Measured properties

[experimental] Er4S3(Si2O7) (tetragonal): unit cell = c = 13.473 Å
[experimental] CuIO3(OH) (salesite): unit cell = a = 10.773 Å, b = 6.696 Å, c = 4.78 Å
[experimental] V2O5 (powder, high-pressure polymorph, recovered to ambient pressure): unit cell = a = 7.181 Å, b = 3.587 Å, c = 6.3 Å
[experimental] Pb(Zn0.0667Nb0.1333Zr0.4Ti0.4)O3 (ceramic, tetragonal perovskite, 0.3 mol% Co doped, coexisting rhombohedral phase): unit cell = a = 4.064 Å, c = 4.11 Å